{"formula": "FeSi2 (Cmce, β, 300 K)", "source": "lab-measured", "hole mobility [cm²/(V s)]": 200}
{"formula": "CoAs3 (Im-3, polycrystal, 5.7e+17 carriers per cm³, skutterudite, hot-pressed, 99.6% dense, Hall, 298 K)", "source": "lab-measured", "hole mobility [cm²/(V s)]": 1316}